According to lab measurements, Se (trigonal, Se-I, to Se-II) has a transition pressure of 14 GPa.
According to lab measurements, Cd0.64Mn0.36GeAs2 (chalcopyrite, p-type, 298 K) has a transition pressure of 4.8 GPa.
In the laboratory, HgAl2Se4 (I-4, defect chalcopyrite, to disordered NaCl-type structure) shows a transition pressure of 13 GPa.
According to lab measurements, Pr (hR8-Pr, to oI16, 298 K) has a transition pressure of 14 GPa.